formula	microindentation hardness (lab-measured) [kgf/mm²]
TaN (powder, cubic, combustion-synthesized powder)	3200
Cu1.8Ge1.2As0.6Se2.4 (F-43m, sphalerite)	430